## Si (Fd-3m, diamond)
Measured results
elastic constant C11: 167 GPa

## CaO (Fm-3m, lime, 298 K)
Measured results
elastic constant C11: 220 GPa

## TlCl (cubic, 298 K)
Measured results
elastic constant C11: 40 GPa

## Li (78 K)
Measured results
elastic constant C11: 15 GPa

## TiC (Fm-3m, halite)
Measured results
elastic constant C11: 513 GPa

## InAs0.91Sb0.09 (F-43m, zinc-blende, 298 K)
Measured results
elastic constant C11: 74 GPa

## Ti0.615V0.385 (bcc)
Measured results
elastic constant C11: 149 GPa

## MnO (Fm-3m, manganosite, 298 K)
Measured results
elastic constant C11: 226 GPa

## Ag (fcc, adiabatic, 298 K)
Measured results
elastic constant C11: 122 GPa

## MgO (Fm-3m, periclase, 293 K)
Measured results
elastic constant C11: 300 GPa

## ZnSe (298 K)
Measured results
elastic constant C11: 90 GPa

## Si3N4 (298 K)
Measured results
elastic constant C11: 433 GPa

## Al (Fm-3m, fcc, 298 K)
Measured results
elastic constant C11: 107 GPa

## CsI (Pm-3m, CsCl type, adiabatic, 298 K)
Measured results
elastic constant C11: 24 GPa

## Li2SO4 (fcc, 920 K)
Measured results
elastic constant C11: 23 GPa

## AgBr (293 K)
Measured results
elastic constant C11: 56 GPa